{"formula": "TiO2 (P42/mnm, rutile, along c, 298 K)", "source": "experimental", "static permittivity": 180}